Measured properties

formula & method & unit cell \\
\hline
Fe (γ, fcc, phase stable above 912 °C) & experiment & a = 3.65 Å \\
(NH4)2PtCl6 (cubic) & experiment & a = 9.84 Å \\
ZrTe2 (P-3m1, CdI2 type) & experiment & c = 6.66 Å \\
Li7Ti5O12 (rock-salt type) & experiment & a = 8.35 Å \\